Measured properties

La2CuO4 (powder, annealed 500 C in Ar/air 80/20) was studied experimentally, and its Néel temperature equals 260 K.

As measured, Sm (Sm type, nine-layer, ordering of hexagonal-site layers; cubic-site layers order at 13.8 K) is found to have a Néel temperature of 106 K.

As measured, BiCoO3 (ceramic) is found to have a Néel temperature of 470 K.

As measured, MnCl2(H2O)4 (approximate) is found to have a Néel temperature of 1.7 K.

Mn3Pt (Pm-3m, Cu3Au type, collinear antiferromagnetic to paramagnetic transition) was studied experimentally, and its Néel temperature equals 475 K.

NH4CoF3 (canted antiferromagnet, coincides with structural transition) was studied experimentally, and its Néel temperature equals 124.5 K.

As measured, BiCr0.8Ga0.2O3 (powder, monoclinic) is found to have a Néel temperature of 81 K.

TbPt2Si2 was studied experimentally, and its Néel temperature equals 6.5 K.

As measured, FeCl2 (R-3m, CdCl2 type, approximate) is found to have a Néel temperature of 24 K.

NiO was studied experimentally, and its Néel temperature equals 515 K.

SmBa2Cu3O6.9 (Sm moment ordering, superconducting, oxygen content approximate) was studied experimentally, and its Néel temperature equals 0.61 K.

Cs4Fe3F10 (approximate) was studied experimentally, and its Néel temperature equals 22 K.

TmMnO3 (hexagonal, Mn3+ moment ordering, relatively impure sample) was studied experimentally, and its Néel temperature equals 86 K.

As measured, NdFeAsO (rare-earth sublattice ordering) is found to have a Néel temperature of 4 K.

As measured, CuFeO2 (delafossite, paramagnetic to partially disordered state; second transition at 11 K) is found to have a Néel temperature of 14 K.

Ho (P63/mmc, hcp, spiral order) was studied experimentally, and its Néel temperature equals 132 K.